Values from experiment

formula & method & superconducting temperature [K] \\
\hline
Mo (bcc) & experiment & 0.9 \\